{"formula": "CsBr (Pm-3m, CsCl type, 298 K)", "source": "measured", "elastic constant C11 [GPa]": 31}
{"formula": "NaF (Fm-3m, NaCl type, 300 K)", "source": "measured", "elastic constant C11 [GPa]": 97}
{"formula": "NaCl (rock salt)", "source": "measured", "elastic constant C11 [GPa]": 49}
{"formula": "Ge (Fd-3m, diamond, 298 K)", "source": "measured", "elastic constant C11 [GPa]": 128}